For Li₃Ge₃Se₆, Eg = 2.08 eV. Germanium monosulfide has a 1.65 eV band gap. RbGaGeS₄ has a band gap of about 3.26 eV. The conduction band of Li₂BaGeS₄ lies 3.66 eV above its valence band. Another example is Bi₁₂GeO₂₀, with a band gap of 3.25 eV. Y₃Ru₄Ge₁₃ is a metal (Eg = 0 eV).